As measured, YBaMn2O5.5 (Ibam) is found to have a Néel temperature of 140 K.
CaFeSi2O6 (hedenbergite, pyroxene) was studied experimentally, and its Néel temperature equals 38 K.
As measured, Ho (onset of c-axis helical order) is found to have a Néel temperature of 138 K.
MnCl2 was studied experimentally, and its Néel temperature equals 1.96 K.
As measured, Fe2TeO6 is found to have a Néel temperature of 219 K.
As measured, Bi0.7Ba0.3Fe0.7Ti0.3O3 (ceramic, pseudocubic perovskite, upper of two magnetic transitions) is found to have a Néel temperature of 265 K.
As measured, EuTe (film, ~40 nm epitaxial film on Si(100)) is found to have a Néel temperature of 10.5 K.
Ca3Ru2O7 (Cmc21) was studied experimentally, and its Néel temperature equals 56 K.
Cr2As was studied experimentally, and its Néel temperature equals 438 K.
As measured, NpPd3 (cubic) is found to have a Néel temperature of 55 K.
TbRhO3 (perovskite type) was studied experimentally, and its Néel temperature equals 1.9 K.
As measured, RbMnF3 (cubic perovskite) is found to have a Néel temperature of 82 K.
As measured, MnF2 is found to have a Néel temperature of 66.5 K.
HoRh2Ge2 was studied experimentally, and its Néel temperature equals 40 K.
As measured, Gd0.287Dy0.713 is found to have a Néel temperature of 197.5 K.
Ca3Fe2Si3O12 (Ia-3d, andradite garnet) was studied experimentally, and its Néel temperature equals 11 K.
As measured, TbRhIn5 is found to have a Néel temperature of 47.3 K.
NpCo2Si2 (I4/mmm, ThCr2Si2 type) was studied experimentally, and its Néel temperature equals 44 K.
La2CuO4 (orthorhombic, sample-dependent, higher-TN crystal) was studied experimentally, and its Néel temperature equals 304 K.
As measured, CsMn0.9735Cu0.0265Cl3(H2O)2 is found to have a Néel temperature of 4.4 K.
TbFeO3 (distorted perovskite) was studied experimentally, and its Néel temperature equals 647 K.
NiVO3 (ilmenite type, triclinic) was studied experimentally, and its Néel temperature equals 153 K.
FeSiO3 (orthopyroxene) was studied experimentally, and its Néel temperature equals 38 K.
Ce4Pt12Sn25 was studied experimentally, and its Néel temperature equals 0.18 K.